{"formula": "RhF3 (R-3c)", "source": "lab-measured", "unit cell": "a = 4.87 Å, c = 13.55 Å"}
{"formula": "TiCo2 (Fd-3m, C15 Laves)", "source": "lab-measured", "unit cell": "a = 6.71 Å"}
{"formula": "H3NBH3 (orthorhombic (low-temperature), 110 K)", "source": "lab-measured", "unit cell": "a = 5.52 Å, b = 4.74 Å, c = 5.02 Å"}
{"formula": "Se (α-cubic)", "source": "lab-measured", "unit cell": "a = 2.97 Å"}